{"formula": "K2.4Ga2.4Ge1.6Se8 (tetragonal, crystalline, not glassy)", "source": "lab-measured", "band gap [eV]": 2.6}
{"formula": "AgGaSe2 (I-42d, chalcopyrite)", "source": "lab-measured", "band gap [eV]": 1.82}
{"formula": "AlSb (F-43m, zinc blende, indirect, 300 K)", "source": "lab-measured", "band gap [eV]": 1.61}
{"formula": "C (Fd-3m, diamond, indirect, 300 K)", "source": "lab-measured", "band gap [eV]": 5.6}